Experimental results

In the laboratory, Al2O3 (ceramic, high-density alumina) shows a heat capacity of 81 J/(mol K).
In the laboratory, Pt (Regnault 1840s value) shows a heat capacity of 26.47 J/(mol K).